Experimental results

Experiments find that Al6Si2O13 (mullite) has a thermal conductivity of 5.45 W/(m K).
Experiment gives Sc2O3 (ceramic, 88 K) a thermal conductivity of 19.8 W/(m K).
Experiments find that Zn (0.2% impurities, 673 K) has a thermal conductivity of 93.5 W/(m K).
Experiments find that U (600 K) has a thermal conductivity of 33.9 W/(m K).
Experiment gives VC (Fm-3m, ceramic, NaCl type, 293 K) a thermal conductivity of 24.7 W/(m K).
Experiments find that Gd2Zr2O7 (ceramic, sintered bulk, some porosity; from diffusivity with Neumann-Kopp heat capacity, 1273 K) has a thermal conductivity of 0.8 W/(m K).
Experiments find that Bi2Te3 (n-type, doped, parallel to cleavage plane, in the basal plane) has a thermal conductivity of 1.9 W/(m K).
Experiment gives SiC (ceramic, α, sintered, 3.10 g/cm3) a thermal conductivity of 125.6 W/(m K).
Experiments find that BN (ceramic, pressed ceramic, specific gravity 2.09-2.18, along perpendicular to pressing direction, 1173 K) has a thermal conductivity of 26.4 W/(m K).
Experiment gives Ru (cph, 273 to 373 K) a thermal conductivity of 105 W/(m K).
Experiments find that Ni (373 K) has a thermal conductivity of 82.57 W/(m K).
Experiment gives BeO (hexagonal) a thermal conductivity of 264 W/(m K).
Experiments find that Mo (fiber, 127 um diameter) has a thermal conductivity of 145 W/(m K).
Experiments find that Si3N4 (ceramic, hot pressed) has a thermal conductivity of 20.1 W/(m K).
Experiments find that Bi2Te3 (p- or n-type thermoelectric material, 300 K) has a thermal conductivity of 2 W/(m K).
Experiments find that Pb (40 K) has a thermal conductivity of 41.97 W/(m K).